Measured properties

formula, source, superconducting temperature [K]
AuAl2, measured, 0.1605
UPt3 (hexagonal), measured, 0.5
"HoMo6S8 (Chevrel phase, superconductivity destroyed at lower temperature by ferromagnetism)", measured, 1.2
LaC2, measured, 1.61
AuAl2 (nominal value), measured, 0.145
NdBaSrCu3O7.01 (tetragonal), measured, 64
"PPd2.3 (R-3, P3Pd7 type)", measured, 1
Zr (ω), measured, 0.95
OsW3, measured, 3
"HgBa2CuO4 (Hg-1201, nominal formula)", measured, 98
"La1.85Sr0.15CuO4 (K2NiF4 type, approximate maximum)", measured, 35
"YBa2Cu3O7 (orthorhombic, oxygen content given only as 7-x)", measured, 92
PdH0.81, measured, 1.3
"Bi2Sr2Ca2Cu3O10 (Bi2223, body-centred tetragonal, maximum Tc of the compound)", measured, 110
Ba0.6K0.4BiO3 (onset), measured, 29.8
"PtV3.5 (Pm-3n, A15)", measured, 1.26
HfV2, measured, 9.2
"TlBa2Ca2Cu3O9 (Tl-1223, Ag-sheathed tape, oxygen content 9+delta)", measured, 110
KHgC8 (stage 2), measured, 1.94
"YBa2Cu3O7 (ceramic, orthorhombic, offset; oxygen content 7-x)", measured, 85
Hf21Nb25Ti15V15Zr24 (bcc), measured, 5.3
LiFeAs, measured, 17
"Dy2Ba4Cu7O15 (powder, approximate)", measured, 60
"Nb (film, rf sputtered, 1000 nm thick, resistivity ratio 3.24)", measured, 9.04